Values from experiment

As measured, Sn7S2Br10 (hexagonal) is found to have a density of 4.95 g/cm³.

As measured, Al (99.4% purity) is found to have a density of 2.7 g/cm³.

As measured, CsF is found to have a density of 4.64 g/cm³.

As measured, CaTiO3 (Pnma, perovskite, 298 K) is found to have a density of 4.043 g/cm³.

As measured, Ni0.931Sn0.069 (furnace-cooled from 1273 K, 293 K) is found to have a density of 8.9 g/cm³.

As measured, BaSO4 (baryte, 293 K) is found to have a density of 4.48 g/cm³.

As measured, CuFe2O4 (powder, tetragonal spinel, 298 K) is found to have a density of 5.389 g/cm³.

As measured, CdGeAs2 (I-42d, chalcopyrite, 298 K) is found to have a density of 5.612 g/cm³.

As measured, FeWO4 (P2/c, wolframite, 298 K) is found to have a density of 7.52 g/cm³.

As measured, Nb6Ni6P9 (P63/m, hexagonal, directly measured density) is found to have a density of 6.6 g/cm³.

As measured, Co (near STP) is found to have a density of 8.9 g/cm³.

Li2Si (C2/m) was studied experimentally, and its density equals 1.364 g/cm³.

Pb4MnSb6S14 (monoclinic, calculated from X-ray cell) was studied experimentally, and its density equals 5.612 g/cm³.

As measured, YCl3 is found to have a density of 2.67 g/cm³.

UBe13 was studied experimentally, and its density equals 4.37 g/cm³.

As measured, CaAl2Si6O16(H2O)4 (Pc, yugawaralite) is found to have a density of 2.22 g/cm³.